## GaAs (100 to 300 K)
Experimental results
temperature slope of the gap: -0.43 meV/K

## ZnS (F-43m, zincblende)
Experimental results
temperature slope of the gap: -0.5 meV/K